{"formula": "(UO3)6(SO3)(H2O)10 (at 589 nm, β-uranopilite, least principal value)", "source": "lab-measured", "refractive index": 1.72}
{"formula": "SiO2 (amorphous, at 633 nm)", "source": "lab-measured", "refractive index": 1.45}
{"formula": "InSb (at 124 nm)", "source": "lab-measured", "refractive index": 0.74}
{"formula": "NaBr (at 300 nm, cubic)", "source": "lab-measured", "refractive index": 1.748}
{"formula": "H2O (at 623.4 nm, ice, relative to vacuum, in the basal plane, 270 K)", "source": "lab-measured", "refractive index": 1.3079}
{"formula": "Mn (at 1215 nm)", "source": "lab-measured", "refractive index": 3.48}
{"formula": "InP (at 221.4 nm, 300 K)", "source": "lab-measured", "refractive index": 1.4536}
{"formula": "CdS (at 3390 nm, hexagonal, along c)", "source": "lab-measured", "refractive index": 2.292}
{"formula": "TiO2 (powder, rutile, average over directions)", "source": "lab-measured", "refractive index": 2.7}
{"formula": "NaNH4HPO4(H2O)4 (P-1, at 589 nm, middle principal value)", "source": "lab-measured", "refractive index": 1.441}
{"formula": "Pb2(UO2)3(AsO4)2(OH)4(H2O)5 (P21/m, at 589 nm, hügelite, greatest principal value)", "source": "lab-measured", "refractive index": 1.915}
{"formula": "Mn(OH)2 (P-3m1, pyrochroite, red light, in the basal plane)", "source": "lab-measured", "refractive index": 1.723}
{"formula": "Be2(PO4)(OH)(H2O)4 (at 589 nm, moraesite, middle principal value)", "source": "lab-measured", "refractive index": 1.482}
{"formula": "LiTaO3 (at 800 nm, in the basal plane)", "source": "lab-measured", "refractive index": 2.15}
{"formula": "K2CO3 (at 589 nm, monoclinic)", "source": "lab-measured", "refractive index": 1.531}
{"formula": "Al2SiO5 (P-1, at 589 nm, kyanite, mean of principal indices)", "source": "lab-measured", "refractive index": 1.72}
{"formula": "TeO2 (at 632.8 nm, tetragonal, in the basal plane, 293 K)", "source": "lab-measured", "refractive index": 2.2597}
{"formula": "InN (P63mc, at 400 nm, wurtzite)", "source": "lab-measured", "refractive index": 2.8}
{"formula": "SiO2 (amorphous, fused silica, visible)", "source": "lab-measured", "refractive index": 1.45}
{"formula": "PbMoO4 (at 589 nm, wulfenite, mean index, natural mineral)", "source": "lab-measured", "refractive index": 2.36}
{"formula": "Mg3(PO4)2(H2O)22 (at 589 nm, greatest principal value)", "source": "lab-measured", "refractive index": 1.469}
{"formula": "LiI (Eu-doped scintillator)", "source": "lab-measured", "refractive index": 1.96}
{"formula": "Ce(NO3)4(H2O)5 (at 589 nm, greatest principal value)", "source": "lab-measured", "refractive index": 1.691}
{"formula": "KAlSiO4 (at 589 nm, α, crystalline phase formed by heating muscovite at 1100 C, greatest principal value)", "source": "lab-measured", "refractive index": 1.54}
{"formula": "As2O3 (at 589 nm, middle principal value)", "source": "lab-measured", "refractive index": 1.92}
{"formula": "KF(H2O)2 (Pmc21, at 589 nm, orthorhombic, least principal value)", "source": "lab-measured", "refractive index": 1.345}
{"formula": "H2O (at 589.3 nm, ice, in the basal plane, 273 K)", "source": "lab-measured", "refractive index": 1.309}
{"formula": "CaF2 (at 404.6 nm, synthetic, 308 K)", "source": "lab-measured", "refractive index": 1.4414}
{"formula": "PbWO4 (I41/a, at 600 nm, scheelite, lower of two principal indices)", "source": "lab-measured", "refractive index": 2.17}
{"formula": "K2ZrSi3O9 (P63/m, at 589 nm, wadeite, in the basal plane)", "source": "lab-measured", "refractive index": 1.624}
{"formula": "Pt(NH3)3(NO2)2 (middle principal value)", "source": "lab-measured", "refractive index": 1.692}
{"formula": "TiO2 (at 632 nm, 298 K)", "source": "lab-measured", "refractive index": 2.7}